Al0.087Ga0.913As (film, 1.8e+15 carriers per cm³, n-type, OMVPE epitaxial layer, Hall, 300 K) by measurement -> electron mobility 5200 cm²/(V s)
GaAs (film, 1e+14 carriers per cm³, undoped, OMVPE grown, Hall, 77 K) by measurement -> electron mobility 38000 cm²/(V s)
CoSb3 (2.4e+18 carriers per cm³, skutterudite, Ni-doped, n-type, Hall, 298 K) by measurement -> electron mobility 510 cm²/(V s)
Ga0.472In0.528As (film, 1.7e+15 carriers per cm³, nominally undoped, n-type, epitaxial on InP, Hall, 300 K) by measurement -> electron mobility 11000 cm²/(V s)
LiNbO3 (vacuum-reduced crystal, photoexcited electrons, along a, Hall, 298 K) by measurement -> electron mobility 0.8 cm²/(V s)
ZnO (film, 1.2e+19 carriers per cm³, undoped, polycrystalline spray-deposited film, Hall, 298 K) by measurement -> electron mobility 7.9 cm²/(V s)
Mg2Si0.4Sn0.6 (1.7e+20 carriers per cm³, n-type, Sb-doped (y = 0.015), 298 K) by measurement -> electron mobility 56 cm²/(V s)
SiC (P63mc, 6H, in the basal plane, 300 K) by measurement -> electron mobility 500 cm²/(V s)